Laboratory data

compound	band gap (lab-measured) [eV]
Si (adamantine, 300 K)	1.12
ZnRh2O4 (spinel, approximate)	2.2
GaN (0 K value from Varshni fit, 0 K)	3.47
Sn7S2Br10 (hexagonal)	2.56
ScP	1.1
C60 (fullerite, quasiparticle gap, not optical; approximate, band edges hard to identify, direct and inverse photoemission)	2.6
GaSb (direct, 298 K)	0.72
InAs (direct, 77 K)	0.4
CsSn0.5Ge0.5I3	1.5
LaGaO3 (Pnma, orthorhombic perovskite)	4.4
InAs0.37Sb0.63 (direct, interband magnetooptics, 10 K)	0.13
GaAs (film, absorption edge of solar sub-cell junction, external quantum efficiency, 295 K)	1.41
BaTiO3	3.3
Sr2SnS5 (monoclinic)	2.38
CaLa2S4 (I-43d, powder, Th3P4 type)	2.7
InAs (0 K)	0.42
InP (direct, 4 K)	1.37
BiOBr (P4/nmm, PbFCl type, indirect, approximate)	2.9
InSb (F-43m, zincblende, direct, 300 K)	0.18
Cu2BaSnSe4 (orthorhombic)	1.72
GaSb (F-43m, zincblende, 0 K)	0.81
TiO2 (I41/amd, anatase)	3.2
CdIn2Te4 (indirect, unpolarized, optical absorption, 293 K)	1.15
Si (Fd-3m, diamond)	1.2
Ne (solid)	21.5
CuSbS2	1.5
WO3 (P-1, δ (triclinic), before transition to ε phase near -40 C)	2.6
GaP (sphalerite)	2.3
PbTe (200 K)	0.27
SiC (3C)	2.42
InSb (undoped)	0.18
CuI (F-43m, γ, zincblende, direct)	3.12